Measured properties

- Ge (for Bi): activation energy of diffusion (measured) 2.4 eV
- Cu (fcc, for Ag): activation energy of diffusion (measured) 2 eV
- InSb (low concentration limit, for Hg): activation energy of diffusion (measured) 1.2 eV
- Al (fcc, substitutional He, vacancy mechanism, for He): activation energy of diffusion (measured) 1.4 eV
- TiCuH1.4 (amorphous, for H, 357 to 410 K): activation energy of diffusion (measured) 0.45 eV
- UO2 (lattice diffusion, for U): activation energy of diffusion (measured) 4.2 eV
- Fe0.504Co0.496 (bcc, for Co, 1023 to 1123 K): activation energy of diffusion (measured) 2.6 eV
- Ge (for O, 573 to 1213 K): activation energy of diffusion (measured) 2 eV
- Ti (dilute, for Nb, 1673 to 1923 K): activation energy of diffusion (measured) 2.5 eV
- Ag (for Ag): activation energy of diffusion (measured) 2 eV
- Fe (Im-3m, α (bcc), for Fe): activation energy of diffusion (measured) 3 eV
- Fe (fcc, for C): activation energy of diffusion (measured) 1.4 eV
- V (bcc, activation enthalpy of Snoek relaxation, interstitial solute jumps, for N): activation energy of diffusion (measured) 1.6 eV
- Si (low dopant concentration, for Sb, 1473 to 1673 K): activation energy of diffusion (measured) 3.9 eV
- Fe (α, for C): activation energy of diffusion (measured) 0.83 eV
- Mg (hcp, for Mg): activation energy of diffusion (measured) 1.4 eV